Going from zinc selenogallate to Bi₂ZnOB₂O₆, the band gap rises from 2.2 eV to 3.03 eV. The conduction band of zinc(II) selenide lies 2.7 eV above its valence band. CsZnYSe₃'s band gap is around 2.41 eV.